Rh by measurement -> melting point 2000 °C
Cu (99.9% purity) by measurement -> melting point 1083 °C
NH4Al(SO4)2(H2O)12 (tschernigite, cubic) by measurement -> melting point 93.5 °C
MnI2 (in vacuum) by measurement -> melting point 638 °C
Fe2Cl6(H2O)7 (congruent) by measurement -> melting point 32.5 °C
Fe2SiO4 by measurement -> melting point 1220 °C
U3Si2 by measurement -> melting point 1665 °C
KHSO4 (rhombic) by measurement -> melting point 214 °C
Tb by measurement -> melting point 1336 °C
CsAuCl4 (monoclinic crystals) by measurement -> melting point 410 °C
Ag8GeS6 (congruent) by measurement -> melting point 950 °C
AgGe2P3 (tetragonal) by measurement -> melting point 742 °C
ThS2 by measurement -> melting point 1915 °C
KSnCl3 by measurement -> melting point 224 °C
S by measurement -> melting point 114 °C
Ac (fcc) by measurement -> melting point 1100 °C
CaSO4 (high-temperature form, after transition at 1193 C) by measurement -> melting point 1397 °C
Ba3(TiF6)2 by measurement -> melting point 844 °C
In2O3 (cubic) by measurement -> melting point 1913 °C
VSi2 by measurement -> melting point 1655 °C
CaFe2O4 (incongruent, dissociates on melting) by measurement -> melting point 1215 °C
Ti by measurement -> melting point 1675 °C
Ni(NH3)6(ClO3)2 by measurement -> melting point 180 °C
Nd2Te3 by measurement -> melting point 1620 °C
CsMn4Cl9 (incongruent) by measurement -> melting point 537 °C
ThSe1.1 (Fm-3m, NaCl type, Se-rich limit of homogeneity range) by measurement -> melting point 1680 °C
TiO by measurement -> melting point 1750 °C
Tb (β) by measurement -> melting point 1359 °C
Nb2O5 by measurement -> melting point 1500 °C
LaBr3 by measurement -> melting point 782 °C
InP by measurement -> melting point 1071 °C
WC (P-6m2) by measurement -> melting point 2776 °C